Laboratory data

In the laboratory, GaAs (at 250 nm, crystalline, typical value, 298 K) shows a reflectance of 60 %.
In the laboratory, Mo (at 12400 nm) shows a reflectance of 98.5 %.
According to lab measurements, CuS (P63/mmc, at 420 nm, covellite, minimum) has a reflectance of 16 %.
According to lab measurements, AsSbS3 (P21/c, at 400 nm, getchellite, R2, higher of two polarisations) has a reflectance of 37.9 %.
According to lab measurements, Cr (at 700 nm, polished surface) has a reflectance of 56 %.
According to lab measurements, Fe0.898S (at 470 nm, hexagonal pyrrhotite, 47.3 at. % metals, in the basal plane) has a reflectance of 30.9 %.
According to lab measurements, Ge (at 568 nm, etched surface, near-normal incidence, 300 K) has a reflectance of 50.2 %.
According to lab measurements, Pb14As6S23 (at 481 nm, jordanite, natural mineral, greatest principal value) has a reflectance of 41.9 %.
In the laboratory, InAs (at 619.9 nm) shows a reflectance of 37 %.
In the laboratory, FeSbS (at 600 nm, gudmundite, mean over grains, unpolarised light, in air) shows a reflectance of 50.5 %.
In the laboratory, Ni (Fm-3m, at 550 nm, fcc) shows a reflectance of 64 %.
In the laboratory, Al (at 650 nm, polished surface, 293 K) shows a reflectance of 90.5 %.
In the laboratory, PbS (Fm-3m, at 546 nm, galena) shows a reflectance of 42.7 %.
In the laboratory, W (at 10000 nm) shows a reflectance of 96 %.
According to lab measurements, Au (at 10000 nm) has a reflectance of 99.5 %.
In the laboratory, FeO (at 590 nm, mean reflectance) shows a reflectance of 19 %.
According to lab measurements, Ge (at 1060 nm, mainly polished surfaces, 298 K) has a reflectance of 38 %.
In the laboratory, Cu12Sb4S13 (at 589 nm, tetrahedrite, natural mineral, in air) shows a reflectance of 30 %.
According to lab measurements, CuFe2S3 (at 600 nm, cubanite, unpolarised, mean of measurements on natural mineral) has a reflectance of 40 %.
In the laboratory, MnS (at 589 nm, alabandite) shows a reflectance of 22.3 %.
In the laboratory, Ag (at 190.7 nm) shows a reflectance of 22.5 %.
In the laboratory, Al (at 700 nm, polished surface) shows a reflectance of 87 %.
In the laboratory, NiSe (at 580 nm, mäkinenite, R2, polished section) shows a reflectance of 49.6 %.
In the laboratory, Rh (at 10000 nm) shows a reflectance of 95 %.
According to lab measurements, HgS (P3121, cinnabar) has a reflectance of 25 %.
In the laboratory, NiAs (at 400 nm, nickeline, R2, polarised maximum) shows a reflectance of 48.2 %.
In the laboratory, ZnCO3 (at 11500 nm, smithsonite) shows a reflectance of 18 %.
According to lab measurements, Au (film, at 800 nm, evaporated mirror coating) has a reflectance of 95 %.
In the laboratory, SbAs (at 546 nm, stibarsen, R2, higher of two principal reflectances, in air) shows a reflectance of 66.3 %.
According to lab measurements, CuS (P63/mmc, at 1000 nm, covellite, unpolarised, mean over many grain orientations, natural mineral) has a reflectance of 49.9 %.
According to lab measurements, Cu31S16 (P21/c, at 640 nm, djurleite, R2, higher of two polarisation values) has a reflectance of 27.1 %.
According to lab measurements, V2O3 (karelianite, rounded value) has a reflectance of 18 %.